Reported measurements

Measurements on AgBiTe2 yield a unit cell of a = 6.155 Å. By experiment, one obtains for MgB2 (P6/mmm) a unit cell of a = 3.074 Å, c = 3.534 Å. Measurements on Sr(Sc0.5Os0.5)O3 ((NH4)3FeF6 type) yield a unit cell of a = 8.02 Å. By experiment, one obtains for ThB6 (Pm-3m, CaB6 type, hot-pressed) a unit cell of a = 4.111 Å. Measurements on EuSO4 (powder) yield a unit cell of c = 6.87 Å. By experiment, one obtains for Mo3Sn (Pm-3n, A15) a unit cell of a = 5.094 Å. Measurements on CeSi2 (I41/amd, ThSi2 type) yield a unit cell of c = 13.848 Å. Measurements on NpF3 (hexagonal) yield a unit cell of c = 7.275 Å. Measurements on PbMoO4 (powder) yield a unit cell of a = 5.45 Å, b = 5.45 Å, c = 12.143 Å. By experiment, one obtains for HoAgSn (P63mc, GaGeLi type) a unit cell of a = 4.672 Å. Measurements on Na5Yb9F32 (orthorhombic) yield a unit cell of a = 5.48 Å, b = 38.75 Å, c = 7.75 Å. By experiment, one obtains for Cs(UO2)(HSeO3)(SeO3) (P21/c setting) a unit cell of a = 13.853 Å, b = 10.615 Å, c = 12.592 Å. Measurements on KMnF3 (Pm-3m, cubic perovskite) yield a unit cell of a = 4.182 Å. Measurements on Ti3O5 (β (monoclinic), 298 K) yield a unit cell of b = 3.78 Å. Measurements on GaSe yield a unit cell of a = 3.75 Å. Measurements on Cu0.5Fe1.3Rh1.2S4 (spinel) yield a unit cell of a = 9.8 Å. By experiment, one obtains for Ba5(PO4)3OH (apatite) a unit cell of a = 10.19 Å, c = 7.7 Å. Measurements on KNbO3 (Pm-3m, cubic perovskite, 698 K) yield a unit cell of a = 4.021 Å. By experiment, one obtains for Mg6Fe2(OH)16CO3(H2O)4 (pyroaurite, rhombohedral, a and c both doubled relative to observed cell) a unit cell of a = 6.19 Å, c = 46.54 Å. Measurements on Tb2TiO5 (powder, orthorhombic, 1373 K) yield a unit cell of a = 10.478 Å, b = 11.308 Å, c = 3.774 Å. By experiment, one obtains for V2O5 (film) a unit cell of c = 3.56 Å. Measurements on Zn3O(SO4)2 (formed by heating natural sphalerite in air, 858 K) yield a unit cell of a = 7.921 Å, b = 6.778 Å, c = 7.901 Å. Measurements on Co(OH)2 (P-3m1, CdI2 type (C6)) yield a unit cell of a = 3.17 Å, c = 4.64 Å. Measurements on Th2.22Co8.52Fe8.04 (R-3m, powder, rhombohedral R2M17 (Th2Zn17 type), about 50 degrees above Curie temperature; refined composition) yield a unit cell of a = 8.521 Å, c = 12.441 Å. Measurements on La0.6Gd0.4TiO3 (powder, orthorhombic Pbnm, 298 K) yield a unit cell of a = 5.532 Å, b = 5.654 Å, c = 7.83 Å. By experiment, one obtains for Ca5(PO4)3F (apatite) a unit cell of a = 9.37 Å, c = 6.88 Å. By experiment, one obtains for GdAlO3 (orthorhombic, axes ordered with b longest) a unit cell of a = 5.3 Å, b = 7.44 Å, c = 5.25 Å. Measurements on MoSe2 (drysdallite) yield a unit cell of a = 3.287 Å, c = 12.929 Å. By experiment, one obtains for Mn2CoSn (polycrystal, B2, doubled cell (2a0), twice the B2 subcell, 298 K) a unit cell of a = 6.011 Å. By experiment, one obtains for TiO2 (P42/mnm, rutile, 722 K) a unit cell of a = 4.609 Å, c = 2.971 Å. Measurements on Mn1.2Fe1.8O4 (Fd-3m, spinel, coexisting with wustite, quenched from 1000 C) yield a unit cell of a = 8.518 Å. Measurements on TlS (I4/mcm, tetragonal) yield a unit cell of a = 7.79 Å, c = 6.79 Å.